Laboratory data

formula	linear thermal expansion coefficient (experimental) [10⁻⁶/K]
MgMnSiO4 (olivine, along c, 293 to 1273 K)	11.9
Ni0.76Al0.24 (Pm-3m, L1_2, smoothed values, 300 K)	12.5
UO2 (298 to 1273 K)	11.19
Mg2SiO4 (wadsleyite, along c, 293 to 1073 K)	9
MgAl2O4 (Fd-3m, spinel, 298 to 1273 K)	7.9
HfC0.95 (83 to 299 K)	4.3
ZnS (polycrystal, Irtran 2, 298 to 573 K)	6.9
InN (P63mc, wurtzite, along a, 100 to 673 K)	3.6
Co (polycrystal, powder-rolled high-purity strip, 293 to 773 K)	14
PbSe (clausthalite, 298 K)	20
Al (polycrystal, commercial sheet metal)	23.2
Y3Al5O12 (doped with 1.1 at.% Nd)	7.8
SiC (773 K)	4.9
S (Fddd, α)	64.1
Sb (273 to 373 K)	10.8
Pd (273 to 373 K)	11.7